## (NH4)2MnF5 (Pnma)
Lab-measured results
density: 2.4 g/cm³

## LiH (298 K)
Lab-measured results
density: 0.78 g/cm³

## Al2Si4O10(OH)2 (pyrophyllite)
Lab-measured results
density: 2.7 g/cm³

## Bi2O3 (monoclinic)
Lab-measured results
density: 9 g/cm³